[measured] HgS (synthetic sulfide, from exchange kinetics with fluid sulfur phase, for S): activation energy of diffusion = 2.8 eV